Reported measurements

U0.986Cr0.014 (β-U, tetragonal, X-ray density, quenched from 720 C, 298 K) was studied experimentally, and its density equals 18.56 g/cm³.